Values from experiment

Mn2SiO4 (tephroite, Pmnb setting) | lab-measured | unit cell a = 6.258 Å, b = 10.604 Å, c = 4.903 Å
Pb2V2Se2O11 (triclinic) | lab-measured | unit cell a = 6.832 Å, b = 7.181 Å, c = 9.857 Å
SrPbO3 (perovskite-type, LaErO3 type) | lab-measured | unit cell a = 5.964 Å, b = 8.32 Å, c = 5.86 Å
Fe0.8Rh0.2 (Pm-3m, CsCl type, annealed 12 d at 510 C) | lab-measured | unit cell a = 2.929 Å
Zr0.5Hf0.5MgMo3O12 (powder, orthorhombic, 297 K) | lab-measured | unit cell a = 9.577 Å, b = 9.49 Å, c = 13.182 Å
PuMnO3 (perovskite, pseudocubic one-formula cell) | lab-measured | unit cell a = 3.86 Å
Sb2O4 (powder, α (cervantite)) | lab-measured | unit cell a = 5.456 Å, b = 4.814 Å, c = 11.787 Å
Ni0.1Mg0.9Al2O4 (Fd-3m, powder, spinel, quenched from 1673 K, 294 K) | lab-measured | unit cell a = 8.081 Å
TiN0.82 (Fm-3m, rock-salt (NaCl type), 45.1 at.% N, 298 K) | lab-measured | unit cell a = 4.234 Å
CaTiO3 (orthorhombic perovskite, monoclinic pseudocell) | lab-measured | unit cell a = 3.827 Å, b = 3.823 Å, c = 3.827 Å
Ta0.252Mo0.748 (polycrystal, arc melted) | lab-measured | unit cell a = 3.169 Å
SrMg2 (P63/mmc, C14 (MgZn2 type)) | lab-measured | unit cell a = 6.43 Å, c = 10.47 Å